- FeAl (Pm-3m, powder, B2, against alpha-Fe; B2 singlet in as-sintered two-phase Fe64Al36 sample, for Fe, 298 K): isomer shift (experimental) 0.264 mm/s
- FeOOH (Pnma, goethite (α), relative to alpha-Fe, for Fe, 300 K): isomer shift (experimental) 0.39 mm/s
- K3NpO2F5 (relative to NpO2, for Np, 4.2 K): isomer shift (experimental) -46 mm/s
- CsSn2F5 (against alpha-Sn, for Sn, 80 K): isomer shift (experimental) 1.07 mm/s
- Y2Fe17 (P63/mmc, Th2Ni17 type, relative to alpha-Fe, 12k site, for Fe, 85 K): isomer shift (experimental) 0.007 mm/s
- Zn2TiO4 (inverse spinel, centre shift including second-order Doppler shift, relative to wurtzite ZnO, site 3 of 4, for Zn): isomer shift (experimental) -0.0207 mm/s
- ZnFeF5(H2O)2 (Fe3+ site, relative to metallic iron at RT, for Fe, 80 K): isomer shift (experimental) 0.55 mm/s
- Fe0.5TiS2 (against Fe metal, for Fe, 300 K): isomer shift (experimental) 0.79 mm/s
- (NH4)2FeCl5(H2O) (relative to Fe metal at room temperature, for Fe, 300 K): isomer shift (experimental) 0.42 mm/s
- XeF4 (solid, relative to xenon clathrate, for Xe, 4.2 K): isomer shift (experimental) 0.4 mm/s
- Np3O8 (237Np, against Th(Am) source, for Np, 77 K): isomer shift (experimental) -2.1 mm/s
- SrFe9Cr3O19 (12k site, relative to Rh, paramagnetic, for Fe, 800 K): isomer shift (experimental) -0.07 mm/s
- Sn2P2O7 (relative to SnO2, for Sn): isomer shift (experimental) 3.35 mm/s
- Fe0.926Ni0.067Co0.007 (kamacite, relative to α-Fe at 295 K; phase in Dronino meteorite, for Fe, 295 K): isomer shift (experimental) 0.021 mm/s
- Ti0.915Fe0.085 (powder, β, against Co-57 in stainless steel source at 900 C, for Fe, 1173 K): isomer shift (experimental) -0.02 mm/s
- EuF3 (153Eu 83-keV transition, relative to Eu2O3, for Eu, 4.2 K): isomer shift (experimental) -0.01 mm/s